Experimental results

Experiments find that Se2S6 has a density of 2.44 g/cm³. Experiments find that S (orthorhombic, specific gravity) has a density of 2.1 g/cm³. Experiments find that Na4Sn2Se6(H2O)13 (triclinic, calculated from X-ray cell) has a density of 2.637 g/cm³. Experiment gives Ag6.5Sb6.5Ge37Te50 (R3m, rhombohedral, 300 K) a density of 6.45 g/cm³. Experiment gives Rb3ZnBr5 a density of 3.708 g/cm³. Experiments find that Na6Si2Se8 (monoclinic, calculated from lattice parameters) has a density of 3.26 g/cm³. Experiment gives PbTeO3 (tetragonal, calculated from X-ray cell) a density of 7.59 g/cm³. Experiments find that SmF3 (hexagonal) has a density of 6.925 g/cm³. Experiment gives Pb (cubic, 240 K) a density of 11.396 g/cm³. Experiments find that Ca5(PO4)3F (fluorapatite, hexagonal) has a density of 3.2007 g/cm³. Experiments find that InBr3 has a density of 4.75 g/cm³. Experiments find that Pb6Sb14S27 (hexagonal) has a density of 5.36 g/cm³. Experiments find that Na2CO3 (powder, approximate value, 298 K) has a density of 2.5 g/cm³. Experiment gives KGd(WO4)2 a density of 7.27 g/cm³. Experiments find that LiRhGeO4 (spinel) has a density of 5.55 g/cm³. Experiments find that ThBe13 has a density of 4.1 g/cm³.